Experimental results

FeSO4(H2O)7 (monoclinic, unique axis along z) | lab-measured | elastic constant C45 0.1 GPa